Reported measurements

formula & method & resistivity [μΩ cm] \\
\hline
NbSi2 (hexagonal) & experiment & 50 \\
Cr (Im-3m, bcc) & experiment & 13.1 \\
Mo3C2 (298 K) & experiment & 49 \\
Mo (bulk) & experiment & 5 \\
Co (α, heading says room temperature, text says near 0 C) & experiment & 6.2 \\
Mg (293 K) & experiment & 4.5 \\
NbC0.50 (hexagonal, 293 K) & experiment & 144 \\
Cu0.626Pd0.374 (50 wt% Cu, 300 K) & experiment & 27.86 \\